Reported measurements

compound, source, hole mobility [cm²/(V s)]
ZnS, experimental, 20
"Cu2ZnSnS4 (film, 1e+14 carriers per cm³, kesterite, approximate, annealed in S at 570 C, Cu-poor Zn-rich film, Hall)", experimental, 1
"SiC (F-43m, 3C, low doping, 298 K)", experimental, 100
"ZnO (film, 8.2e+17 carriers per cm³, p-type, Sb-doped, MBE film on Si(100), Hall, 298 K)", experimental, 23
"InP (2e+17 carriers per cm³, p-type, Cd doped, approximate value)", experimental, 80
"GaP (purest available material, drift, 300 K)", experimental, 135
"SnS (orthorhombic, distorted NaCl, 300 K)", experimental, 90
"Ge (Fd-3m, light holes only, 300 K)", experimental, 14000
"SnS (Pnma, film, 3.6e+12 carriers per cm³, orthorhombic)", experimental, 228
"ZnS (F-43m, zincblende)", experimental, 4
InSb (low field), experimental, 850
"GaN (F-43m, zincblende)", experimental, 250
"SnS (film, orthorhombic, p-type, chemical bath deposited, carriers 1e16-1e17 per cm3, uncertainty 7)", experimental, 11
"ZnO (film, 2.3e+18 carriers per cm³, p-type, Al-N co-doped, spray pyrolysis)", experimental, 0.94
"Hg0.7Cd0.3Te (film, 3.8e+15 carriers per cm³, p-type, Hg-annealed at 300 C, Hall, 77 K)", experimental, 208
"Si (diamond, drift, 300 K)", experimental, 505